Experimental results

Experiment gives SiC (F-43m, powder, zincblende (B3), for Si-C) a bond length of 1.888 Å.
Experiment gives Sc2Cl2C (P-3m1, 1T, for Sc-Cl) a bond length of 2.573 Å.
Experiment gives Xe (solid, for Xe-Xe) a bond length of 4.37 Å.
Experiment gives SiC (for Si-C) a bond length of 1.887 Å.
Experiment gives Bi4(SiO4)3 (eulytite, shortest of two distances, for Bi-O) a bond length of 2.15 Å.
Experiments find that CoSb3 (Im-3, skutterudite, for Co-Sb, 298 K) has a bond length of 2.52 Å.
Experiments find that B2Li1.2Ni2.5 (P6222, for Ni-B) has a bond length of 2.02 Å.
Experiment gives In5La4S13 (Pbam, Nd4In5S13 type, average over 8 neighbours, for La-S) a bond length of 3.06 Å.